Measured properties

| compound | melting point [°C], experimental |
|---|---|
| Sb (grey) | 630 |
| K0.5Na0.5Br (solid solution at melting minimum) | 644 |
| H2S2O7 | 36 |
| Na2ZrF6 (incongruent) | 535 |
| OsO3F2 | 172 |
| MnTe (Fm-3m, NaCl type) | 1165 |
| Cr (in vacuum) | 1920 |
| MgAl6O10 (cubic) | 2000 |
| Cd6P7 (incongruent) | 734 |
| YbF3 | 1145 |
| S (rhombic, rapid heating, metastable melting) | 112.8 |
| Rb2MnBr4 (congruent) | 424 |
| SeO3 | 119 |
| Cu (film, electroless deposit) | 1080 |
| Rb2NbOCl5 | 616 |
| Y5Si3 | 1850 |